## Co2SiO4 (Pnma, olivine, at unit SiO2 activity, for Co)
Experimental results
activation energy of diffusion: 406 kJ/mol

## Pd (polycrystal, for Pd, 1373 to 1523 K)
Experimental results
activation energy of diffusion: 249.5 kJ/mol

## Fe (γ, volume diffusion, dilute, for H)
Experimental results
activation energy of diffusion: 41.65 kJ/mol

## Al (dilute, for Pb)
Experimental results
activation energy of diffusion: 146 kJ/mol

## NaCl (halite, intrinsic, volume diffusion, for Cl)
Experimental results
activation energy of diffusion: 201 kJ/mol

## Fe0.92Zn0.08 (α, chemical diffusion, paramagnetic region, for Zn, 1072 to 1169 K)
Experimental results
activation energy of diffusion: 232.9 kJ/mol

## CaCO3 (R-3c, calcite, in 100 MPa CO2, for O, along c, 873 to 1073 K)
Experimental results
activation energy of diffusion: 242 kJ/mol

## Al0.908Zn0.092 (for Zn, 633 to 848 K)
Experimental results
activation energy of diffusion: 113 kJ/mol

## Zr (Im-3m, polycrystal, β, for Mo, 1173 to 1473 K)
Experimental results
activation energy of diffusion: 185.9 kJ/mol

## Ce (for Ce, 801 to 965 K)
Experimental results
activation energy of diffusion: 153.7 kJ/mol

## Co (ferromagnetic and paramagnetic ranges, for C, 1073 to 1673 K)
Experimental results
activation energy of diffusion: 153.7 kJ/mol

## Cd (for Au, in the basal plane, 453 to 578 K)
Experimental results
activation energy of diffusion: 110.7 kJ/mol

## Cu0.992Sn0.008 (polycrystal, for Cu, 1005 to 1145 K)
Experimental results
activation energy of diffusion: 180 kJ/mol

## Fe (α, volume diffusion, for C, 623 to 1073 K)
Experimental results
activation energy of diffusion: 80.33 kJ/mol

## Mo0.18Ni0.82 (polycrystal, for Mo, 1223 to 1623 K)
Experimental results
activation energy of diffusion: 218.6 kJ/mol

## Mo0.781W0.219 (for W, 1773 to 2673 K)
Experimental results
activation energy of diffusion: 385.2 kJ/mol

## Pu (polycrystal, ε, for Cu, 773 to 853 K)
Experimental results
activation energy of diffusion: 51.5 kJ/mol

## UO2.02 (for O, 673 to 1073 K)
Experimental results
activation energy of diffusion: 87.8 kJ/mol

## Mg2SiO4 (Pnma, forsterite, for Si)
Experimental results
activation energy of diffusion: 377 kJ/mol

## Nb (bcc, for O)
Experimental results
activation energy of diffusion: 112.6 kJ/mol

## U (for Mn, 1060 to 1212 K)
Experimental results
activation energy of diffusion: 58.11 kJ/mol

## Ag (for Ag)
Experimental results
activation energy of diffusion: 192.2 kJ/mol

## Fe (Fm-3m, γ, approximate value, for Mn)
Experimental results
activation energy of diffusion: 277 kJ/mol

## Nb2Al (interdiffusion, for Al, 1427 to 1773 K)
Experimental results
activation energy of diffusion: 230.3 kJ/mol

## Ca2MgSi2O7 (akermanite, for O, along c, 1273 to 1573 K)
Experimental results
activation energy of diffusion: 215 kJ/mol

## Pt (interstitial solute, for H)
Experimental results
activation energy of diffusion: 27 kJ/mol

## Er (for Er, along c, 1479 to 1684 K)
Experimental results
activation energy of diffusion: 301.66 kJ/mol

## Pr (polycrystal, β, for Zn, 1095 to 1194 K)
Experimental results
activation energy of diffusion: 113 kJ/mol

## YbPO4 (I41/amd, zircon structure, 3He, synthetic, preferentially perpendicular to c, for He, in the basal plane)
Experimental results
activation energy of diffusion: 121 kJ/mol

## Zr (Im-3m, polycrystal, β, for V, 1143 to 1473 K)
Experimental results
activation energy of diffusion: 191.8 kJ/mol

## Nb (high-energy term of two-exponential fit, for Nb, 1353 to 2693 K)
Experimental results
activation energy of diffusion: 438.4 kJ/mol

## Cd (for Cd, along c, 398 to 488 K)
Experimental results
activation energy of diffusion: 76.2 kJ/mol